Measured properties

[experimental] TiFe (Pm-3m, CsCl type): density = 6.5 g/cm³
[experimental] Sr (printed as specific gravity): density = 2.63 g/cm³
[experimental] Se (amorphous, black, glassy, 293 K): density = 4.28 g/cm³
[experimental] Pb (initial density of shock samples): density = 11.35 g/cm³
[experimental] MgTb2S4 (MnY2S4 type): density = 5.15 g/cm³
[experimental] NaAl(SiO3)2 (jadeite): density = 3.34 g/cm³
[experimental] Th (initial density of shock-test sample): density = 11.68 g/cm³
[experimental] Ag (annealed, 293 K): density = 10.492 g/cm³
[experimental] MgHPO4(H2O)3 (Pbca, newberyite): density = 2.1 g/cm³
[experimental] Na3P (P63/mmc, hexagonal, calculated density): density = 1.74 g/cm³
[experimental] TiC (polycrystal, pyrolytic deposit, composition TiC0.93-0.95N0.01-0.02): density = 4.9 g/cm³
[experimental] Al4(PO4)3(OH)3(H2O)9 (vantasselite, calculated from cell): density = 2.312 g/cm³